Measured properties

compound, source, unit cell
La2O2Bi3Ag0.5Sn0.5S6 (nominal composition), lab-measured, c = 19.458 Å